Laboratory data

formula	thermal conductivity (experimental) [W/(m K)]
HgSe (300 K)	1